Measured properties

Researchers measured Tm2SiO5 (B2/b setting) and found that its unit cell is a = 14.302 Å, b = 10.313 Å, c = 6.662 Å.